Reported measurements

composition, source, activation energy of diffusion [kJ/mol]
Al (for Cu), experimental, 140.2
"HfO2 (nominally dry, for O)", experimental, 233
"MgO (for Ba, 1273 to 1998 K)", experimental, 325.52
"Al0.9931Cu0.0069 (polycrystal, for Zn, 714 to 894 K)", experimental, 115.2